Measured properties

| formula | resistivity [μΩ cm], measured |
|---|---|
| Al (bulk) | 2.7 |
| Fe (residual resistivity subtracted, 150 K) | 3.1 |
| Mg (printed as conductivity, 298 K) | 4.3 |
| Ca (400 K) | 4.7 |
| Mn (γ, conductivity) | 40 |
| In (face-centered tetragonal, 273 K) | 8.4 |
| Zn (in the basal plane, 301 K) | 5.4 |
| Al (Fm-3m, α-Al, fcc) | 2.5 |
| Sn (473 K) | 20 |
| Mo (typical value, 298 K) | 5.2 |
| Sb (in the basal plane, 298 K) | 39 |
| Cr (680 K) | 31 |
| Nb0.99Re0.01 | 17 |
| TiN (298 K) | 20 |
| SNBr0.25 (conductivity, average of six copper-colored crystals, along b, 298 K) | 50 |
| Ru (P63/mmc, hcp, in the basal plane, 293 K) | 7.3 |
| Cd (drawn, 173.15 K) | 4.8 |
| NbC0.99 (cubic, 298 K) | 44 |
| Ni0.76Fe0.24 (77 K) | 5 |
| C24AsF5 (stage 3, in the basal plane, 300 K) | 1.7 |
| Cu0.903Zn0.097 (90 wt% Cu, 273 K) | 3.7 |
| Y (P63/mmc, hcp, 298 K) | 60 |
| W0.97Re0.03 (polycrystal, 0.5 mm wire, 1273 K) | 38 |
| Pb (conductivity, pure, 473 K) | 38 |
| Ti (polycrystal, 973.2 K) | 142 |
| NbC0.82 (cubic, 298 K) | 120 |
| Ni (298 K) | 6.6 |
| C (graphite, natural crystal, along c, 293 K) | 5400 |
| U (orthorhombic, along a, 298 K) | 39 |
| MoSi2 (film, co-sputtered alloy film) | 100 |
| Fe (electrolytic iron, 293 K) | 10 |
| Sn (solid at the melting point, 505.13 K) | 23 |